## UN (473 to 1273 K)
Experimental results
thermal conductivity: 23 W/(m K)

## Pt (800 K)
Experimental results
thermal conductivity: 75.5 W/(m K)

## Sn (β)
Experimental results
thermal conductivity: 67 W/(m K)

## Ta (973 K)
Experimental results
thermal conductivity: 61 W/(m K)

## Mg0.98Fe0.02SiO3 (polycrystal, enstatite, 298 K)
Experimental results
thermal conductivity: 4.34 W/(m K)

## H2O (P63/mmc, ice Ih, 213.15 K)
Experimental results
thermal conductivity: 2.759 W/(m K)

## NaF (1000 K)
Experimental results
thermal conductivity: 4.68 W/(m K)

## Nb (600 K)
Experimental results
thermal conductivity: 58.2 W/(m K)

## NbCoSb (F-43m, polycrystal, half-Heusler, 298 K)
Experimental results
thermal conductivity: 7 W/(m K)

## ZrO2 (311 K)
Experimental results
thermal conductivity: 1.67 W/(m K)

## Al2O3 (ceramic, pore-free)
Experimental results
thermal conductivity: 28.8 W/(m K)

## Sn (100 K)
Experimental results
thermal conductivity: 84 W/(m K)

## AlN (from diffusivity, least squares fit, repeat measurement)
Experimental results
thermal conductivity: 209.4 W/(m K)

## Al2O3 (corundum, 298 K)
Experimental results
thermal conductivity: 46 W/(m K)

## C (diamond, high-pressure synthetic)
Experimental results
thermal conductivity: 2000 W/(m K)

## Gd3Sc2Ga3O12 (garnet, Nd-doped)
Experimental results
thermal conductivity: 4.86 W/(m K)

## La2S3 (I-43d, γ, Th3P4-defect structure)
Experimental results
thermal conductivity: 2.3 W/(m K)

## BN (ceramic, hexagonal, hot-pressed, perpendicular to pressing direction, 1173 K)
Experimental results
thermal conductivity: 26.4 W/(m K)

## TiS2 (total, Ti self-intercalated crystal, 300 K)
Experimental results
thermal conductivity: 4.3 W/(m K)

## Pd (pure, 373 K)
Experimental results
thermal conductivity: 76.02 W/(m K)

## Al23O27N5 (ceramic, cubic ALON, 300 K)
Experimental results
thermal conductivity: 12.6 W/(m K)

## Cu0.7Zn0.3 (150 K)
Experimental results
thermal conductivity: 85 W/(m K)

## MgAl2O4
Experimental results
thermal conductivity: 13.8 W/(m K)

## Cr (323.2 K)
Experimental results
thermal conductivity: 85.94 W/(m K)